Values from experiment

Q: What unit cell has been measured for ThIrAl (P-62m, Fe2P type, along a)?
A: a = 7.18 Å.

Q: What unit cell has been measured for Cr2B (I4/mcm, CuAl2 type)?
A: a = 5.18 Å, c = 4.32 Å.

Task: give the experimental result for Yb3Ni11Ge4 (P63/mmc, Sc3Ni11Si4 type).
Answer: unit cell a = 8.26 Å, c = 8.65 Å

Task: give the experimental result for RbF (fcc, extrapolated from room temperature to static limit, zero-point motion removed, 0 K).
Answer: unit cell a = 5.59 Å

Task: give the experimental result for Mo (film, stressed film sputtered at 0.90 Pa, from out-of-plane (110) spacing).
Answer: unit cell a = 3.16 Å

Task: give the experimental result for NiSi (orthorhombic).
Answer: unit cell a = 5.18 Å, b = 3.33 Å, c = 5.61 Å

Q: What unit cell has been measured for Dy6Ge2.5S14 (hexagonal, Dy6Ge2.5S14 type)?
A: a = 9.73 Å, c = 5.82 Å.

Task: give the experimental result for ZnF2 (P42/mnm, rutile).
Answer: unit cell a = 4.73 Å, c = 3.15 Å

Q: What unit cell has been measured for K2CaFe(NO2)6?
A: a = 10.21 Å.

Q: What unit cell has been measured for K4Sn2Se6 (triclinic)?
A: c = 6.95 Å.

Task: give the experimental result for LuN (Fm-3m, NaCl type).
Answer: unit cell a = 4.76 Å

Q: What unit cell has been measured for RhBi2 (arsenopyrite, 298 K)?
A: b = 6.83 Å.

Q: What unit cell has been measured for AlAsO4 (trigonal (alarsite))?
A: a = 5.03 Å, c = 11.23 Å.

Q: What unit cell has been measured for Zn4O(BO2)6 (I-43m)?
A: a = 7.47 Å.

Q: What unit cell has been measured for Tl (P63/mmc, hcp, not marked as room temperature, probably low temperature)?
A: a = 3.44 Å, c = 5.48 Å.

Q: What unit cell has been measured for NaAlSi3O8 (albite, triclinic)?
A: a = 8.14 Å, b = 12.8 Å, c = 7.16 Å.

Q: What unit cell has been measured for Ag46.4In39.7Gd13.9 (1/1 approximant, Tsai-type)?
A: a = 15.21 Å.

Q: What unit cell has been measured for RhP2 (FeAsS type)?
A: a = 5.74 Å, b = 5.79 Å, c = 5.84 Å.

Q: What unit cell has been measured for Na61Ca32K19(Al6Si6O24)14(SO4)26Cl2F6(H2O)2 (sacrofanite, 303 K)?
A: a = 12.9 Å, c = 74.25 Å.

Q: What unit cell has been measured for Er2Si2O7 (monoclinic, unique axis c setting)?
A: a = 4.68 Å, b = 5.56 Å, c = 10.79 Å.

Q: What unit cell has been measured for Cd2SnO4 (Fd-3m, film, inverse spinel, sputtered polycrystalline film)?
A: a = 9.17 Å.

Q: What unit cell has been measured for K3Nd(VO4)2?
A: a = 7.55 Å, b = 5.93 Å, c = 9.16 Å.

Task: give the experimental result for Ba(Bi0.5Nb0.5)O3 ((NH4)3FeF6 type).
Answer: unit cell a = 8.63 Å

Task: give the experimental result for Sr (Fm-3m, fcc, 298 K).
Answer: unit cell a = 6.05 Å